Experimental results

As measured, C (Fd-3m, diamond, along [100]) is found to have a Poisson's ratio of 0.104.
As measured, W (Im-3m, polycrystal, bcc, derived from measured elastic moduli) is found to have a Poisson's ratio of 0.3.
As measured, YS (Fm-3m, NaCl type, along [100]) is found to have a Poisson's ratio of 0.086.
SiO2 (amorphous, film, thermal oxide, approximate) was studied experimentally, and its Poisson's ratio equals 0.2.
As measured, ZnS (Cleartran grade) is found to have a Poisson's ratio of 0.28.
As measured, Pb is found to have a Poisson's ratio of 0.375.
KF (Fm-3m) was studied experimentally, and its Poisson's ratio equals 0.28.
As measured, K2CuF4 (tetragonal, Hill average of single-crystal constants, 298 K) is found to have a Poisson's ratio of 0.272.
Al2O3 (ceramic, 99.9% purity, density 3.92 g/cm3) was studied experimentally, and its Poisson's ratio equals 0.22.
WC (P-6m2, hexagonal WC type) was studied experimentally, and its Poisson's ratio equals 0.22.
NaCl (isotropic, derived from measured elastic moduli, 600 K) was studied experimentally, and its Poisson's ratio equals 0.265.
As measured, Ag ((100) face, in-plane ratio, from elastic compliances, along [100]) is found to have a Poisson's ratio of 0.428.
As measured, Ge (polycrystal, isotropic aggregate, averaged from measured single-crystal elastic constants, 300 K) is found to have a Poisson's ratio of 0.207.
As measured, Ti (polycrystal, commercially pure 99.5% Ti, annealed, 298 K) is found to have a Poisson's ratio of 0.34.
Be (polycrystal, grade I-70A, contains minor BeO) was studied experimentally, and its Poisson's ratio equals 0.08.
As measured, Si is found to have a Poisson's ratio of 0.214.
Mg1.82Fe0.18SiO4 (Fd-3m, ringwoodite, anhydrous, isotropic aggregate average, 300 K) was studied experimentally, and its Poisson's ratio equals 0.237.
As measured, Al2O3 (R-3c, sapphire, 298 K) is found to have a Poisson's ratio of 0.25.
As measured, Ta (polycrystal, annealed, commercial purity) is found to have a Poisson's ratio of 0.34.
As measured, BN (F-43m, cubic) is found to have a Poisson's ratio of 0.12.
As measured, Y3Fe5O12 (garnet, Hill average of single-crystal stiffnesses, 298 K) is found to have a Poisson's ratio of 0.295.
As measured, Fe3O4 (magnetite, isotropic polycrystalline average) is found to have a Poisson's ratio of 0.26.
Sm0.91Y0.09S (Fm-3m, NaCl type, transverse strain along [1-10], along [110]) was studied experimentally, and its Poisson's ratio equals 0.403.
As measured, CeIrIn5 (tetragonal, nu_ca, stress along c, strain along a, derived from measured stiffnesses, along c, 295 K) is found to have a Poisson's ratio of 0.27.
As measured, AlN (ceramic, hot pressed) is found to have a Poisson's ratio of 0.25.
Cu (mean of various sources) was studied experimentally, and its Poisson's ratio equals 0.35.
Sn (I41/amd, beta (white tin)) was studied experimentally, and its Poisson's ratio equals 0.33.
As measured, SiC (ceramic, α, sintered, 298 K) is found to have a Poisson's ratio of 0.142.
As measured, BeO (ceramic) is found to have a Poisson's ratio of 0.2.
As measured, Pt (polycrystal, rod, 291 K) is found to have a Poisson's ratio of 0.39.
As measured, Co (P63/mmc, polycrystal, hcp) is found to have a Poisson's ratio of 0.311.
As measured, NaCl (Fm-3m, polycrystal, NaCl type, Voigt average from single-crystal elastic constants) is found to have a Poisson's ratio of 0.249.